In the laboratory, Nb0.056Mo0.209Re0.294Ru0.344Rh0.097 (hcp) shows an electron–phonon coupling constant of 0.61.

According to lab measurements, Be (point-contact (transport-like) lambda, free-electron model) has an electron–phonon coupling constant of 0.24.

In the laboratory, Mg0.70Zn0.10Ga0.20 (amorphous) shows an electron–phonon coupling constant of 0.333.

In the laboratory, Os (from Tc and Debye temperature with mu* = 0.13, McMillan) shows an electron–phonon coupling constant of 0.39.

In the laboratory, Al (fcc, tunnelling) shows an electron–phonon coupling constant of 0.381.

In the laboratory, Zn (point-contact (transport-like) lambda, free-electron model) shows an electron–phonon coupling constant of 0.57.

In the laboratory, Ag0.15Zn0.85 shows an electron–phonon coupling constant of 0.289.

According to lab measurements, Cd (empirical, from tunnelling, Tc and specific heat) has an electron–phonon coupling constant of 0.4.

In the laboratory, Li2Pt3B (P4332, filled β-Mn type) shows an electron–phonon coupling constant of 0.48.

According to lab measurements, Zn (McMillan) has an electron–phonon coupling constant of 0.43.

In the laboratory, Nb3Ge (Pm-3n, A15, approximate, from Tc and Debye temperature, Rowell's form for strong coupling, McMillan) shows an electron–phonon coupling constant of 1.7.

In the laboratory, Zr (P63/mmc, hcp, from Tc and Debye temperature with mu* = 0.17, McMillan) shows an electron–phonon coupling constant of 0.475.

In the laboratory, Nb3Al (tunnelling) shows an electron–phonon coupling constant of 1.78.

In the laboratory, Ba0.67K0.33BiO3 (perovskite, Eliashberg analysis of photoemission spectra) shows an electron–phonon coupling constant of 1.2.

According to lab measurements, V (Im-3m, bcc) has an electron–phonon coupling constant of 0.6.

According to lab measurements, Y2O2Bi (I4/mmm, polycrystal, nominal x = 1.6 sample, Coulomb pseudopotential 0.13 assumed, McMillan) has an electron–phonon coupling constant of 0.53.

In the laboratory, W (Im-3m, bcc) shows an electron–phonon coupling constant of 0.25.

According to lab measurements, Mo0.7Re0.3 (bcc, from Tc and Debye temperature, mu* = 0.13 assumed, McMillan) has an electron–phonon coupling constant of 0.76.

In the laboratory, In (tunnelling) shows an electron–phonon coupling constant of 0.805.

According to lab measurements, Ta55Rh45 (amorphous, metallic glass) has an electron–phonon coupling constant of 0.6.

In the laboratory, Ag0.25Zn0.75 shows an electron–phonon coupling constant of 0.312.

In the laboratory, Nb0.2Mo0.8 (Im-3m, bcc, McMillan) shows an electron–phonon coupling constant of 0.33.

According to lab measurements, V (empirical value) has an electron–phonon coupling constant of 0.59.

In the laboratory, Nb3Sn (Pm-3n, A15) shows an electron–phonon coupling constant of 1.6.

In the laboratory, Cd (McMillan) shows an electron–phonon coupling constant of 0.42.

In the laboratory, Mo (Im-3m, bcc) shows an electron–phonon coupling constant of 0.35.

In the laboratory, Mg0.70Zn0.20Ga0.10 (amorphous) shows an electron–phonon coupling constant of 0.305.

In the laboratory, Li (recommended thermodynamic lambda) shows an electron–phonon coupling constant of 0.4.

According to lab measurements, W (from Tc and Debye temperature with mu* = 0.13, McMillan) has an electron–phonon coupling constant of 0.28.

According to lab measurements, Pb (approximate) has an electron–phonon coupling constant of 1.55.

According to lab measurements, Zr0.73Mo0.27 (amorphous, film, from measured Tc, mu* = 0.13, Debye temperature scaled from Zr3Rh, McMillan) has an electron–phonon coupling constant of 0.67.

In the laboratory, Nb3Sn (Pm-3n, A15) shows an electron–phonon coupling constant of 1.7.